- TbZn (Pm-3m, CsCl type): magnetic order (experimental) ferromagnetic
- YbCrO3 (orthorhombic, canted): magnetic order (experimental) antiferromagnetic
- Eu3Sr3C60 (polycrystal, bcc): magnetic order (experimental) ferromagnetic
- CeSb (rocksalt (B1), AF1A (++--) stacking of (100) planes): magnetic order (experimental) antiferromagnetic
- ErNiBC: magnetic order (experimental) ferromagnetic
- SrFFeAs (spin-density wave): magnetic order (experimental) antiferromagnetic
- K2CoF4 (I4/mmm, K2NiF4 type): magnetic order (experimental) antiferromagnetic
- YbP: magnetic order (experimental) antiferromagnetic
- LaFe12B6 (1.5 K): magnetic order (experimental) antiferromagnetic
- LaFeO3 (weak ferromagnetism from antisymmetric exchange): magnetic order (experimental) antiferromagnetic
- Cu3La2(NO3)12(H2O)24: magnetic order (experimental) antiferromagnetic
- Fe0.49Rh0.51: magnetic order (experimental) antiferromagnetic
- FeCr2Se4 (C2/m, monoclinic, 4.2 K): magnetic order (experimental) antiferromagnetic
- CuBrBa2Nb3O10 (P4/mmm): magnetic order (experimental) antiferromagnetic
- HoB12 (Fm-3m, incommensurate modulated, low field): magnetic order (experimental) antiferromagnetic
- Mn1.03CoGe0.97 (polycrystal, below the martensitic transition, nominal composition): magnetic order (experimental) ferromagnetic